Values from experiment

Task: give the experimental result for U (Im-3m, γ, bcc, phase stable above 1047 K).
Answer: density 18.06 g/cm³

Q: What density has been measured for Na2SO4 (thenardite, from specific gravity)?
A: 2.66 g/cm³.

Q: What density has been measured for CuNi2S4 (Fd-3m, fletcherite)?
A: 4.76 g/cm³.

Task: give the experimental result for Pr2SnSe5 (tetragonal).
Answer: density 6.01 g/cm³

Q: What density has been measured for Ga2Te5 (I4/m)?
A: 5.85 g/cm³.

Q: What density has been measured for CsH (cubic)?
A: 3.41 g/cm³.

Task: give the experimental result for Te (solid at the melting point).
Answer: density 6.21 g/cm³

Q: What density has been measured for Nd (P63/mmc, dhcp, 298 K)?
A: 7.016 g/cm³.